Reported measurements

| compound | superconducting temperature [K], experimental |
|---|---|
| Os (hcp) | 0.71 |
| Ni0.2475Zr0.5025Ti0.25 (amorphous) | 2.58 |
| Mo3(Se0.9S0.1)4 (Mo3Se4 type, upper end of transition width, zero pressure) | 4.65 |
| Ta (cubic, zero magnetic field) | 4.27 |
| Ti0.7Nb0.3 (nominal composition) | 7.3 |
| YBa2Cu3O7 (oxygen-deficient (7-delta), optimum Tc) | 93 |
| Zr0.80Rh0.20 (amorphous, as-prepared, not annealed) | 3.72 |
| W (bulk) | 0.0154 |